Measured properties

Ba3Zn2Fe24O41 (P63/mmc, Z-type hexagonal ferrite (Zn2Z), 298 K) by measurement -> saturation magnetisation 0.397 T